Measured properties

## W (400 K)
Experimental results
linear thermal expansion coefficient: 4.6 10⁻⁶/K